Laboratory data

Ge (uncharged vacancy, 420 to 620 K) was studied experimentally, and its vacancy migration energy equals 0.52 eV.